As measured, Bi (273 to 373 K) is found to have a heat capacity of 26.3 J/(mol K).
As measured, Fe3O4 (2% cation vacancies, 298 K) is found to have a heat capacity of 150.31 J/(mol K).
As measured, Cs (298 K) is found to have a heat capacity of 32.3 J/(mol K).
As measured, Si (n-type, 300 K) is found to have a heat capacity of 19.7 J/(mol K).
Th(SO4)2 (298 K) was studied experimentally, and its heat capacity equals 173.22 J/(mol K).
As measured, Os (mean over range, 273 to 373 K) is found to have a heat capacity of 24.8 J/(mol K).
Ag (99.9% purity, 293 K) was studied experimentally, and its heat capacity equals 25.7 J/(mol K).
As measured, ZnO (P63mc, wurtzite, 298 K) is found to have a heat capacity of 40.44 J/(mol K).
W (Im-3m, bcc, 298 K) was studied experimentally, and its heat capacity equals 26.2 J/(mol K).
Na2SO4(H2O)10 was studied experimentally, and its heat capacity equals 618 J/(mol K).
As measured, Zn (moderate temperatures, up to 400 F) is found to have a heat capacity of 25 J/(mol K).
PbF2 was studied experimentally, and its heat capacity equals 74 J/(mol K).
MgSO4 (298 K) was studied experimentally, and its heat capacity equals 96.2 J/(mol K).
ZrO2 (corrected for impurities, 295 K) was studied experimentally, and its heat capacity equals 55.53 J/(mol K).
As measured, CuFeS2 (copper pyrites, mean over range, 292 to 323 K) is found to have a heat capacity of 100 J/(mol K).
As measured, CuF2 (298 K) is found to have a heat capacity of 65.55 J/(mol K).
As measured, Ni (polycrystal, commercial purity) is found to have a heat capacity of 26.19 J/(mol K).
As measured, Bi is found to have a heat capacity of 25.81 J/(mol K).
As measured, Fe3O4 (300 K) is found to have a heat capacity of 148 J/(mol K).
Fe2SiO4 (Pnma, olivine, 298 K) was studied experimentally, and its heat capacity equals 132.9 J/(mol K).
As measured, SnO (298.15 K) is found to have a heat capacity of 44.39 J/(mol K).
Ag3Sb (dyscrasite) was studied experimentally, and its heat capacity equals 100 J/(mol K).
Mn2SiO4 (Pnma, olivine, 298 K) was studied experimentally, and its heat capacity equals 128.5 J/(mol K).
As measured, KI (298 K) is found to have a heat capacity of 52.9 J/(mol K).